Reported measurements

composition	magnetic order (lab-measured)
NiF2 (P42/mnm, rutile, canted, weak ferromagnet)	antiferromagnetic
FeO (rock-salt (B1), rhombohedrally distorted below Néel temperature, type II ordering)	antiferromagnetic
NaMnBi (P4/nmm, PbFCl type)	antiferromagnetic
Cs2CuCl4(H2O)2 (P42/mnm, K2CuCl4·2H2O type)	ferromagnetic
Ni41Co9Mn31.5Ga18.5 (polycrystal, martensite)	ferromagnetic
Zn0.98V0.02O (powder, observed at room temperature, 298 K)	ferromagnetic
MgFe2O4 (spinel)	ferrimagnetic
TbCo3B2 (Cmmm)	ferrimagnetic
Sr2MnGaO5.5 (tetragonal perovskite, C-type, oxygen excess approximately 0.5)	antiferromagnetic
ZnFe2O4 (franklinite)	antiferromagnetic
BiFeO3 (perovskite, G-type with long-wavelength cycloidal modulation, bulk)	antiferromagnetic
Bi0.98La0.02Fe0.99Ti0.01O3 (perovskite, 298 K)	antiferromagnetic
YBa2Cu3O6 (powder, moments on Cu(2) sites, low oxygen content (y near 6))	antiferromagnetic
GdVO4 (collinear)	antiferromagnetic
DyGa2 (hexagonal, below 6.1 K)	antiferromagnetic
YMnO3 (powder, hexagonal)	antiferromagnetic